Mg(NH4)2(PO3OH)2(H2O)4 (Pbca, schertelite, measured specific gravity) | lab-measured | density 1.82 g/cm³
Si (293 K) | lab-measured | density 2.34 g/cm³
MnWO4 (huebnerite, 298 K) | lab-measured | density 7.23 g/cm³
KH (298 K) | lab-measured | density 1.43 g/cm³
Cs3In3P12O36 (calculated from X-ray cell) | lab-measured | density 3.405 g/cm³
Al2SiO4F2 (topaz, natural mineral, specific gravity) | lab-measured | density 3.5 g/cm³
CdGeAs2 (I-42d, chalcopyrite) | lab-measured | density 5.6 g/cm³
NH3OHClO4 (solid) | lab-measured | density 2.069 g/cm³
CaCl2(H2O)6 (antarcticite, 277 K) | lab-measured | density 1.718 g/cm³
Zn (P63/mmc, hcp, calculated from cell) | lab-measured | density 7.135 g/cm³
NbC (theoretical (fully dense)) | lab-measured | density 7.82 g/cm³
LaBr3 | lab-measured | density 5.1 g/cm³
Ca3Mn2Ge3O12 (Ia-3d, garnet) | lab-measured | density 4.54 g/cm³
(NH4)2CuCl4(H2O)2 | lab-measured | density 1.98 g/cm³
CdSO4(H2O)1 (monoclinic, 293 K) | lab-measured | density 3.786 g/cm³
CoSi2 (Fm-3m, C1) | lab-measured | density 4.95 g/cm³
Ca2Ba(CO3)2F2 (Cmcm, podlesnoite) | lab-measured | density 3.62 g/cm³
CuPb(TeO3)2 (cubic, directly measured density) | lab-measured | density 6.26 g/cm³
BaZn0.5U0.5O3 (perovskite, from unit-cell volume) | lab-measured | density 7.56 g/cm³
FeAsS (arsenopyrite, natural mineral, given as specific gravity) | lab-measured | density 6.05 g/cm³
Cu6Ge2Se6 | lab-measured | density 5.88 g/cm³
TiC (face-centred cubic) | lab-measured | density 4.9 g/cm³
Rb2CdP2Se6 (monoclinic, from X-ray cell) | lab-measured | density 4.18 g/cm³
Zn(MnO4)2(H2O)6 | lab-measured | density 2.47 g/cm³
NiAl (Pm-3m, B2, approximate) | lab-measured | density 5.9 g/cm³
SbFe2(OH)(SiO4)2 (chapmanite) | lab-measured | density 3.6 g/cm³
Al2SiO5 (Pnnm, andalusite, specific gravity of mineral) | lab-measured | density 3.15 g/cm³
CdSb (300 K) | lab-measured | density 6.92 g/cm³
LiTm(MoO4)2(H2O)2 (powder, 298 K) | lab-measured | density 4.15 g/cm³
PdBe12 | lab-measured | density 3.18 g/cm³
Fe0.717Al0.283 (16 wt% Al, quenched from 600 C) | lab-measured | density 6.5 g/cm³
Cu2GeTe3 (300 K) | lab-measured | density 6.13 g/cm³